Laboratory data

composition	melting point (experimental) [°C]
PtF5	76
Sb2S3 (stibnite, congruent)	546
Al2S3	1130
K2GeO3	842
Cs2LiCl3 (incongruent)	382
La2Te3 (I-43d, Th3P4-defect structure)	1460
PuC2 (incongruent, approximate)	2250
BH3CO	-137